[measured] Si3N4 (ceramic): heat capacity = 110 J/(mol K)
[measured] S (β): heat capacity = 24 J/(mol K)
[measured] Cu (mean over 0-100 C, 273 to 373 K): heat capacity = 25 J/(mol K)
[measured] La0.18Y1.82O3 (ceramic, cubic, 325 K): heat capacity = 106 J/(mol K)
[measured] Li3N (298 K): heat capacity = 78 J/(mol K)
[measured] FeO (298 K): heat capacity = 51 J/(mol K)
[measured] CoO (298 K): heat capacity = 55 J/(mol K)
[measured] AlNH4(SO4)2(H2O)12 (298 K): heat capacity = 683 J/(mol K)
[measured] NaOH (298 K): heat capacity = 60 J/(mol K)
[measured] ZrCl2 (R3m, trigonal, 298 K): heat capacity = 73 J/(mol K)
[measured] Fe (mean over 0 to 100 C, 273 to 373 K): heat capacity = 26 J/(mol K)
[measured] Se (standard state, labelled solid (α), 298.15 K): heat capacity = 25 J/(mol K)